Measured properties

ZnS (sphalerite, CVD material) was studied experimentally, and its density equals 4 g/cm³.
As measured, KCr(SO4)2(H2O)12 (cubic alum, 288 K) is found to have a density of 1.8 g/cm³.
As measured, La (fcc, 293 K) is found to have a density of 6.2 g/cm³.
As measured, Am (given as specific gravity, 293 K) is found to have a density of 14 g/cm³.
As measured, CeB6 (298 K) is found to have a density of 4.9 g/cm³.
As measured, Cd (printed as specific gravity, 293 K) is found to have a density of 8.6 g/cm³.
As measured, MgS is found to have a density of 2.7 g/cm³.
Np2S3 was studied experimentally, and its density equals 8.1 g/cm³.
As measured, NaCl (rock salt, 298 K) is found to have a density of 2.2 g/cm³.
Ir(NH3)5Cl3 (orthorhombic, 288.65 K) was studied experimentally, and its density equals 2.7 g/cm³.
AuAl2 (Fm-3m, C1) was studied experimentally, and its density equals 7.5 g/cm³.
As measured, CuSeO3(H2O)2 (orthorhombic, 298 K) is found to have a density of 3.3 g/cm³.
As measured, Os (291 K) is found to have a density of 23 g/cm³.
Cu (native copper) was studied experimentally, and its density equals 9 g/cm³.
As measured, Mg4Al18Si7.5O44(OH)4 (staurolite) is found to have a density of 3.5 g/cm³.
As measured, Ca2Mn7(Si5O14OH)2(H2O)5 (inesite) is found to have a density of 3.1 g/cm³.
H2O (ice I, smoothed from several diffraction experiments, 273 K) was studied experimentally, and its density equals 0.92 g/cm³.
Na2CO3 (monoclinic) was studied experimentally, and its density equals 2.5 g/cm³.
Cu2PO4OH (libethenite) was studied experimentally, and its density equals 3.9 g/cm³.
As measured, FePO4(H2O)2 (metastrengite, specific gravity of mineral) is found to have a density of 2.8 g/cm³.
BaHAsO4(H2O) (orthorhombic) was studied experimentally, and its density equals 3.9 g/cm³.
As measured, TaTe2 (R-3m, rhombohedral) is found to have a density of 9.4 g/cm³.
As measured, CrO(OH) (Pnnm, guyanaite, calculated from X-ray cell) is found to have a density of 4.6 g/cm³.
As measured, Ba3MgNb2O9 (perovskite, theoretical density from lattice constants) is found to have a density of 6.2 g/cm³.